{"formula": "Ga2Se3 (298 K)", "source": "measured", "heat capacity [cal/(mol K)]": 28}
{"formula": "Dy (hcp, 298 K)", "source": "measured", "heat capacity [cal/(mol K)]": 6.7}
{"formula": "B (amorphous, 298 K)", "source": "measured", "heat capacity [cal/(mol K)]": 2.9}
{"formula": "Pr (298.15 K)", "source": "measured", "heat capacity [cal/(mol K)]": 6.6}
{"formula": "Er (298 K)", "source": "measured", "heat capacity [cal/(mol K)]": 6.7}
{"formula": "AgI (298 K)", "source": "measured", "heat capacity [cal/(mol K)]": 13}
{"formula": "CrCl3 (mean over range, 286 to 319 K)", "source": "measured", "heat capacity [cal/(mol K)]": 23}
{"formula": "Li", "source": "measured", "heat capacity [cal/(mol K)]": 6.3}
{"formula": "NiSe2 (298 K)", "source": "measured", "heat capacity [cal/(mol K)]": 18}
{"formula": "ZrCl3 (298 K)", "source": "measured", "heat capacity [cal/(mol K)]": 23}
{"formula": "MoO3 (298 K)", "source": "measured", "heat capacity [cal/(mol K)]": 18}
{"formula": "SrH2 (298.15 K)", "source": "measured", "heat capacity [cal/(mol K)]": 9.6}